| composition | magnetic order, measured |
|---|---|
| Ir3Cr (atomically ordered) | ferromagnetic |
| CaFe2As2 (spin-density wave) | antiferromagnetic |
| KFe3(OH)6(SO4)2 | antiferromagnetic |
| CaIrO3 (post-perovskite, quasi-one-dimensional) | antiferromagnetic |
| Yb3Fe5O12 (garnet, non-collinear) | ferrimagnetic |
| FeOCl (Pmmn, FeOCl type, orthorhombic at room temperature, below 82 K, incommensurate modulation in an intermediate temperature range) | antiferromagnetic |
| Cr0.22(Bi0.5Sb0.5)1.78Te3 (film, 5 quintuple layers thick, on sapphire (0001), 1.5 K) | ferromagnetic |
| NpCl4 | ferromagnetic |
| YBa2Cu3O6.1 (Cu spins at Cu(2) sites) | antiferromagnetic |
| UCoGe (itinerant, coexists with superconductivity) | ferromagnetic |
| Mn2TiO4 (P4322, α, tetragonal distorted spinel) | ferrimagnetic |
| MnCO3 (with weak ferromagnetism from canting) | antiferromagnetic |
| NdMnO3 (perovskite, A-type) | antiferromagnetic |
| TbCu3Mn4O12 (Im-3, A-site-ordered perovskite) | ferrimagnetic |
| GdCo2 (cubic) | ferrimagnetic |
| Eu2In (Pnma, Co2Si type) | ferromagnetic |
| LaSr2Mn2O7 (A-type; CE-type order at intermediate temperature) | antiferromagnetic |
| Fe3GeTe2 (itinerant) | ferromagnetic |
| Tb0.91Y0.09Sb (MnO-type magnetic structure) | antiferromagnetic |
| GdCl3 (hexagonal) | ferromagnetic |
| Fe0.25NbS2 | antiferromagnetic |
| ErBa2Cu3O6.53 (YBa2Cu3O7 type, Er moments) | antiferromagnetic |
| VOCl | antiferromagnetic |
| Pr0.5Ca0.5MnO3 (Pnma, orthorhombic perovskite, CE-type, charge-ordered insulator) | antiferromagnetic |